Experiments find that NiSO4 has a formation enthalpy of -891 kJ/mol.

Experiment gives SrUO4 (α, critically selected value from earlier measurements, 298.15 K) a formation enthalpy of -1989.6 kJ/mol.